Values from experiment

According to lab measurements, LaNi5H6 (Ni-site Debye temperature only, from gamma-ray scattering) has a Debye temperature of 430 K.
In the laboratory, V2.5Si (calorimetric) shows a Debye temperature of 362 K.
In the laboratory, Gd (for T near half the Debye temperature, calorimetric) shows a Debye temperature of 160 K.
According to lab measurements, PbTe (Fm-3m, cubic NaCl, three-dimensional Debye fit, 50 K to room temperature, calorimetric) has a Debye temperature of 130 K.
In the laboratory, NbN0.835 (45.5 at.% N, nitrided powder, calorimetric) shows a Debye temperature of 331 K.
According to lab measurements, HgSe (F-43m, zinc blende, extrapolated to 0 K, calorimetric) has a Debye temperature of 142 K.
According to lab measurements, Nb (Debye fit near T = 0.3 theta, calorimetric) has a Debye temperature of 265 K.
According to lab measurements, Ti2SC (211 MAX phase, calorimetric) has a Debye temperature of 611 K.
According to lab measurements, Th (from heat capacity at T near half the Debye temperature, calorimetric) has a Debye temperature of 140 K.
According to lab measurements, Ni (average over temperature range of specific-heat data, calorimetric) has a Debye temperature of 456 K.
In the laboratory, Cd (literature value used for Doppler broadening) shows a Debye temperature of 186 K.
According to lab measurements, Ba8Zn7.33Ge38.67 (clathrate, resistivity) has a Debye temperature of 220 K.